Values from experiment

Hg0.806Cd0.194Te (n-type, effective donors 2.2e16 cm-3, Burstein-Moss shifted at low temperature, infrared transmission, 250 K) by measurement -> optical gap 0.14 eV
Pb7S2Br10 (approximate value, reflectance, 298 K) by measurement -> optical gap 2.0 eV
BN (powder, graphitic layered, approximate value, UV-vis diffuse reflectance) by measurement -> optical gap 5.5 eV
InGaZnO4 (amorphous, film, sputtered film, Tauc plot) by measurement -> optical gap 3.7 eV
NiO (film, 80 nm thick film) by measurement -> optical gap 4.2 eV
ZrS3 (P21/m, monoclinic, optical transmission) by measurement -> optical gap 2.17 eV
Sb2S3 (film, stibnite, direct, polycrystalline film, optical transmittance) by measurement -> optical gap 1.7 eV
ZnSiAs2 by measurement -> optical gap 1.75 eV